Values from experiment

In the laboratory, CeCu2Si2 (approximate value) shows a superconducting temperature of 0.5 K. In the laboratory, La1.91Ba0.09CuO4 (La-214, oxygen-deficient by unstated delta) shows a superconducting temperature of 32.5 K. In the laboratory, NdFeAsO0.7F0.3 (1111 type) shows a superconducting temperature of 47 K. According to lab measurements, PdBi2 (I4/mmm, β) has a superconducting temperature of 4.8 K. In the laboratory, UCoGe (approximate value, coexists with ferromagnetism) shows a superconducting temperature of 0.5 K. According to lab measurements, Nb2SnC (P63/mmc, 211 MAX phase) has a superconducting temperature of 7.8 K. According to lab measurements, NbN (zero field) has a superconducting temperature of 16.8 K. In the laboratory, SrAuSi3 (I4mm, polycrystal, BaNiSn3 type) shows a superconducting temperature of 1.6 K. According to lab measurements, Tl0.5Pb0.5Sr2Ca2Cu3O9 (P4/mmm, Tl-1223, highest reported) has a superconducting temperature of 122 K. In the laboratory, B4LuRh4 (B4LuRh4 type) shows a superconducting temperature of 6.2 K. According to lab measurements, Mo (Im-3m, bcc) has a superconducting temperature of 0.92 K. In the laboratory, La1.85Sr0.15CuO4 shows a superconducting temperature of 32 K. In the laboratory, BaNi2As2 shows a superconducting temperature of 0.7 K. According to lab measurements, YBa2Cu3O7 (film, oxygen content 7-δ, epitaxial on YSZ-buffered silicon) has a superconducting temperature of 88 K. In the laboratory, Nd1.85Ce0.15CuO3.98 shows a superconducting temperature of 21.4 K. In the laboratory, Ba0.56Rb0.44BiO3 (approximate value) shows a superconducting temperature of 29 K.